Q: What bond length has been measured for RbI (for Rb-I)?
A: 3.67 Å.

Q: What bond length has been measured for FeSiF6(H2O)6 (water, second H, for O-H)?
A: 0.92 Å.

Q: What bond length has been measured for Li (P63/mmc, α, hcp, for Li-Li)?
A: 3.1 Å.

Q: What bond length has been measured for Sn (tetrahedrally bonded semiconducting form, for Sn-Sn)?
A: 2.81 Å.

Q: What bond length has been measured for CuF2 (monoclinic distorted rutile, four short bonds of octahedron, for Cu-F)?
A: 1.93 Å.

Q: What bond length has been measured for ZnTe (for Zn-Te)?
A: 2.641 Å.

Task: give the experimental result for TcOF4 (high-temperature form, cyclic trimers, terminal F, for Tc-F).
Answer: bond length 1.81 Å

Q: What bond length has been measured for Rb2Cu(SO4)2(H2O)6 (P21/c, Tutton's salt, shortest of three distances, for Cu-O, 77 K)?
A: 1.98 Å.